Measured properties

Q: What birefringence has been measured for TeO2 (at 589 nm, paratellurite)?
A: 0.16.

Task: give the experimental result for PbO2 (at 589 nm, plattnerite).
Answer: birefringence 0.005

Q: What birefringence has been measured for SiO2 (at 589 nm, quartz)?
A: 0.009.

Task: give the experimental result for Ba(NH2SO3)2 (at 589 nm).
Answer: birefringence 0.022

Q: What birefringence has been measured for ZnS (P63mc, at 589 nm, wurtzite)?
A: 0.022.

Task: give the experimental result for Rb2Fe(SO4)2(H2O)6 (at 589 nm, monoclinic Tutton's salt).
Answer: birefringence 0.016

Q: What birefringence has been measured for KAlSi3O8 (orthoclase)?
A: 0.007.

Task: give the experimental result for Na2Al2Si3O10(H2O)2 (at 589 nm, natrolite).
Answer: birefringence 0.013

Task: give the experimental result for Sb2S3 (Pnma, at 431 nm, stibnite, difference of two measured principal indices).
Answer: birefringence 0.37

Q: What birefringence has been measured for NaCa2(SiO3)3H (at 589 nm, pectolite)?
A: 0.04.

Q: What birefringence has been measured for Al2SiO5 (sillimanite, visible)?
A: 0.021.

Task: give the experimental result for Tl2Mn(SeO4)2(H2O)6 (at 589 nm, monoclinic Tutton's salt).
Answer: birefringence 0.025